Values from experiment

Mg2Si (Fm-3m, antifluorite) by measurement -> unit cell a = 6.34 Å
Sm0.8Bi1.2O3 (Fm-3m, powder, fluorite, as-milled, mechanochemically synthesised) by measurement -> unit cell a = 5.51 Å
MnCr2S4 (monoclinic high-pressure, cation-deficient NiAs type, quenched from 65 kbar) by measurement -> unit cell a = 5.93 Å, b = 3.43 Å, c = 11.31 Å
Ni50Mn34Fe3In13 (6M martensite, 110 K) by measurement -> unit cell a = 4.39 Å, b = 5.62 Å, c = 25.82 Å
Al2CMo3 (beta-Mn type (A13)) by measurement -> unit cell a = 6.86 Å
Li0.75Zn1.50Cr0.75F6 (P42/mnm, trirutile) by measurement -> unit cell a = 4.63 Å, c = 9.1 Å
ThC2 (tetragonal, 1723 K) by measurement -> unit cell a = 4.22 Å, c = 5.39 Å
IRh4Sb12 (Im-3, filled skutterudite, iodine forced into RhSb3 at 12 GPa, 850 C) by measurement -> unit cell a = 9.29 Å
PtO (P42/mmc, tetragonal) by measurement -> unit cell a = 3.04 Å, c = 5.34 Å
AlAu4 (β, cI2) by measurement -> unit cell a = 3.24 Å
Ni2P (P-62m, hP9) by measurement -> unit cell a = 5.86 Å, c = 3.38 Å
Co0.5Fe0.5Si by measurement -> unit cell a = 4.46 Å